Laboratory data

compound	defect level above the valence band (measured) [meV]
SiC (P63mc, 4H, acceptor, typical activation energy, for Al, 300 K)	200
GaP (3.8e+16 carriers per cm³, acceptor, thermal, compensating donors 2.0e16 cm-3, for C)	45
GaAs (film, acceptor, for Zn)	30.6
GaN (acceptor, for Mg)	160
SiC (4H, acceptor, approximate, for Al)	200
ZnS (acceptor, for Li)	150
SiC (P63mc, 6H, acceptor, cubic-like site, for Ga)	333
SiC (R3m, 15R, acceptor, third cubic site, for Ga)	305
Ge (neutral acceptor, ionization energy, for B)	10.47
Ge (acceptor, for Cu)	43.21
C (Fd-3m, diamond, acceptor, for B)	365
GaN (acceptor, approximate activation energy, for Mg)	250
Si (acceptor, thermal ionisation energy, for Al)	67
CuInSe2 (I-42d, chalcopyrite, acceptor, for Cu vacancy)	70
Ge (singly ionized double acceptor Cd-, for Cd, 20 K)	160
GaP (acceptor on P site, low concentration, for Ge)	265
GaP (acceptor, P site, for Si)	210
CuGaSe2 (acceptor, for Cu vacancy)	55
AlN (P63mc, wurtzite, acceptor activation energy, for Mg)	510
ZnSe (acceptor, MBE-grown, for N)	110
InP (acceptor, P site, for C)	41
Hg0.79Cd0.21Te (film, acceptor, from fit to Hall data, As 1e16 cm-3, compensated, for As)	7
Hg0.79Cd0.21Te (film, acceptor, As 1e16 cm-3, from fit to Hall data, for As)	7
ZnSe (acceptor, for P)	85